Experimental results

composition, source, unit cell
Zn(OH)2 (ashoverite), measured, "a = 6.83 Å, c = 33.35 Å"
"BeF2 (hexagonal, C8 type)", measured, "a = 4.72 Å, c = 5.18 Å"
"ZrN (Fm-3m, rock salt)", measured, a = 4.61 Å
"Ba (Im-3m, bcc)", measured, a = 5.03 Å
"CeVO4 (I41/amd, wakefieldite, zircon type, natural mineral with small Pb content)", measured, "a = 7.354 Å, c = 6.488 Å"
"LaLuO3 (GdFeO3 type, Pbn21)", measured, "a = 5.824 Å, b = 6.009 Å, c = 8.385 Å"
Cu3(IO3)6(H2O)2 (bellingerite), measured, "a = 7.22 Å, b = 7.82 Å, c = 7.92 Å"
Cs3Tl2Cl9 (K7_2), measured, "a = 12.84 Å, c = 18.32 Å"
"SnO2 (P42/mnm, powder, cassiterite, milled powder, 59.6 nm crystallites, 298 K)", measured, "a = 4.736 Å, c = 3.185 Å"
YAlO3 (perovskite), measured, "a = 5.33 Å, b = 7.37 Å, c = 5.18 Å"
"Pt (Fm-3m, fcc, 873 K)", measured, a = 3.946 Å
Ho2Ni3B6 (298 K), measured, a = 7.72 Å
"Na4Al4Si12O32(H2O)14 (zeolite Na-P, gismondine type)", measured, "a = 9.868 Å, b = 10.082 Å, c = 10.098 Å"
Tm (hexagonal), measured, "a = 3.53 Å, c = 5.575 Å"
"Al5Ir (decagonal quasicrystal, period along tenfold axis, rounded, along c)", measured, c = 16 Å
Co2VAl (Heusler), measured, a = 5.722 Å
ZrSi0.9As0.4Te0.7, measured, "a = 3.746 Å, c = 8.549 Å"
"In(In0.5Fe0.5)O3(ZnO)13 (triclinic, subcell of modulated structure, gamma = 87 deg)", measured, "a = 5.7 Å, b = 40 Å, c = 3.3 Å"
"MnI2 (P-3m1, CdI2 type)", measured, a = 4.17 Å
"WNi (δ, orthorhombic MoNi-type)", measured, "a = 7.76 Å, b = 12.48 Å, c = 7.1 Å"
"Pr3Ga5O12 (Ia-3d, garnet)", measured, a = 12.57 Å
"AuPb5SbTe2S12 (museumite, monoclinic)", measured, "a = 4.361 Å, b = 6.618 Å, c = 20.858 Å"
"RbLaNb2O7 (powder, Dion-Jacobson tetragonal)", measured, "a = 3.896 Å, c = 11.027 Å"
"K3ScCl6 (powder, K3MoCl6 type)", measured, "a = 12.265 Å, b = 7.58 Å, c = 12.821 Å"
B3N3H6Cl6 (123 K), measured, "a = 10.343 Å, b = 12.032 Å, c = 8.173 Å"
NbTe2 (monoclinic), measured, "a = 14.7 Å, b = 3.64 Å, c = 9.35 Å"
"AlPO4 (P3121, α-quartz structure, 373 K)", measured, "a = 4.95 Å, c = 10.948 Å"
RbO2 (tetragonal), measured, "a = 6 Å, c = 7.03 Å"
"KCoF3 (tetragonal perovskite, 78 K)", measured, "a = 4.057 Å, c = 4.049 Å"
La0.7Ca0.3Fe0.7Mn0.3O3 (cubic), measured, a = 3.877 Å
TiO2 (brookite), measured, "a = 9.15 Å, b = 5.44 Å, c = 5.14 Å"
TlCl3 (AlCl3 type), measured, "a = 6.54 Å, b = 11.33 Å, c = 6.32 Å"